In the laboratory, Ru0.39W0.61 (σ, interdiffusion, from highest temperatures, for Ru) shows an activation energy of diffusion of 61 kcal/mol.
According to lab measurements, KCl (sylvite, synthetic, for Ar) has an activation energy of diffusion of 42 kcal/mol.
According to lab measurements, Ti (polycrystal, beta, high-energy term of two-exponential fit, for Sn, 1223 to 1873 K) has an activation energy of diffusion of 69 kcal/mol.
In the laboratory, CePO4 (monazite, for Pb) shows an activation energy of diffusion of 141 kcal/mol.